Measured properties

- PbZrO3 (ceramic, antiferroelectric at room temperature; Curie point to cubic paraelectric phase): ferroelectric Curie temperature (experimental) 230 °C
- GeTe (ferroelectricity marked as doubtful): ferroelectric Curie temperature (experimental) 354 °C
- KNbO3 (tetragonal, approximate): ferroelectric Curie temperature (experimental) 410 °C
- BaTi0.9Ce0.1O3 (ceramic, approximate, broadened dielectric maximum): ferroelectric Curie temperature (experimental) 100 °C